Values from experiment

According to lab measurements, Mo (1300 K) has a thermal conductivity of 105 W/(m K).
In the laboratory, Al2O3 (ceramic, 373 K) shows a thermal conductivity of 26.5 W/(m K).
In the laboratory, I2 (orthorhombic, room temperature or 0-100 C mean) shows a thermal conductivity of 0.46 W/(m K).
In the laboratory, TiB2 (ceramic, 673 K) shows a thermal conductivity of 82.9 W/(m K).
In the laboratory, Cr2N (zero porosity, 293 K) shows a thermal conductivity of 21.7 W/(m K).
In the laboratory, GdVO4 (I41/amd, undoped, approximate literature average, along a) shows a thermal conductivity of 6.5 W/(m K).
According to lab measurements, CeFe4P12 (polycrystal, 1.4e+19 carriers per cm³, filled skutterudite, p-type, hot-pressed, 99% dense, 300 K) has a thermal conductivity of 14 W/(m K).
In the laboratory, Pt (293 K) shows a thermal conductivity of 74.1 W/(m K).
According to lab measurements, UO2 (ceramic, dense, fine-grained, typical value, 1273 K) has a thermal conductivity of 3.2 W/(m K).
In the laboratory, H2O (P63/mmc, ice Ih, 268 K) shows a thermal conductivity of 2.3 W/(m K).
According to lab measurements, Cu (Fm-3m, polycrystal, fcc, oxygen-free copper, 273 to 373 K) has a thermal conductivity of 391 W/(m K).
In the laboratory, Tl4PbTe3 (polycrystal, lattice part, hot-pressed) shows a thermal conductivity of 0.58 W/(m K).